Laboratory data

[experimental] Pt (fcc): resistivity = 9.9 μΩ cm
[experimental] Be (electrical conductivity, 273 K): resistivity = 2.8 μΩ cm
[experimental] HfB2 (hexagonal): resistivity = 16 μΩ cm
[experimental] Au (polycrystal, 30 um bonding wire): resistivity = 2.2 μΩ cm
[experimental] Zn (400 K): resistivity = 8.6 μΩ cm
[experimental] Rh (ideal part, residual resistivity 0.0084 uohm cm separated, 500 K): resistivity = 9.2 μΩ cm
[experimental] Ni0.88W0.12 (film, as electrodeposited, supersaturated solid solution): resistivity = 84 μΩ cm
[experimental] Pt0.826Rh0.174 (373 K): resistivity = 22 μΩ cm
[experimental] RuO2 (film, epitaxial (h00) film by pulsed laser deposition, 298 K): resistivity = 35 μΩ cm
[experimental] W (800 K): resistivity = 19 μΩ cm
[experimental] Al0.98Zn0.02 (polycrystal, quenched solid solution, 77 K): resistivity = 0.67 μΩ cm
[experimental] Pt0.9Ir0.1 (around room temperature): resistivity = 25 μΩ cm